Experimental results

compound	band gap (measured) [eV]
CuFeS2 (I-42d, chalcopyrite, direct)	0.6
Bi2Te3 (approximate value)	0.15
ZnS (F-43m, zincblende, direct, 19 K)	3.78
Ag2Te (p-type sample, from transport analysis assuming acoustic phonon scattering (r = 0))	0.03